Values from experiment

| composition | defect level below the conduction band [meV], experimental |
|---|---|
| SiC (P63mc, 6H, acceptor, hexagonal h site, tentative assignment, thermal emission activation energy, for V) | 865 |
| Si (double donor, 0/+, for thermal donor E) | 60.1 |